Experimental results

composition, source, solid solubility [per cm³]
"SiC (maximum, doped during sublimation growth, for Ta)", measured, 2.4e+17
"Ge (maximum (retrograde), equilibrium, for Ga)", measured, 5e+20